Experimental results

Experiment gives Pb0.88La0.12(Zr0.7Ti0.3)0.97O3 (ceramic, fired at 1320 C, after 4 kV/mm DC treatment, 298 K) a static permittivity of 2800. Experiment gives PrAlO3 (ceramic, at 10 GHz) a static permittivity of 23. Experiment gives Sm2Ba0.9Sr0.1ZnO5 (ceramic, at microwave frequency) a static permittivity of 23. Experiments find that CaCO3 (calcite, static, in the basal plane) has a static permittivity of 8.5. Experiments find that Li0.91Ta0.73Ti0.36O3 (ceramic, at 100 kHz, 298 K) has a static permittivity of 64. Experiments find that SiC (6H, along c) has a static permittivity of 10. Experiments find that TiO2 (film, polycrystalline MOCVD film on sulfur-passivated GaAs, annealed at 350 C) has a static permittivity of 52. Experiments find that Ba2NaNb5O15 (orthorhombic tungsten bronze, along a, 298 K) has a static permittivity of 238. Experiment gives BaZr0.30Ti0.70O3 (film, perovskite, polycrystalline film on Pt/Ti/SiO2/Si, zero bias field, at 100 kHz) a static permittivity of 485. Experiments find that KTa0.55Nb0.45O3 (film) has a static permittivity of 1410. Experiments find that ZrSiO4 (I41/amd, zircon, at 100 MHz, along c, 293 K) has a static permittivity of 12. Experiment gives Ba2NaNb5O15 (unclamped, along a) a static permittivity of 238. Experiments find that CdS (at 10 kHz, along c, 298 K) has a static permittivity of 9.4. Experiments find that K2SO4 (at 2 MHz, 298 K) has a static permittivity of 6.4. Experiments find that PbZn0.3067Nb0.6133Ti0.08O3 (constant stress, [111] oriented, along [111]) has a static permittivity of 1000. Experiments find that Ge (low frequency) has a static permittivity of 16. Experiments find that ZnO (hexagonal 6mm, constant strain (clamped), in the basal plane) has a static permittivity of 8.6. Experiments find that Ba2Ti9O20 (ceramic, at 9 GHz, Mn-doped) has a static permittivity of 41. Experiment gives Ca0.65La0.35Ti0.65Al0.35O3 (ceramic, microwave frequency) a static permittivity of 37. Experiment gives V2O5 a static permittivity of 14. Experiment gives NH4H2PO4 (paraelectric, point group -42m, clamped (constant strain), along c) a static permittivity of 14. Experiment gives MgO (at 100 Hz to 100 MHz, 298 K) a static permittivity of 9.7. Experiment gives PbZr0.25Ti0.75O3 (film, sputtered, textured, on Pt on silicon, along [111]) a static permittivity of 300. Experiments find that PbNb2O6 (ceramic, poled, along poling axis, constant stress) has a static permittivity of 225.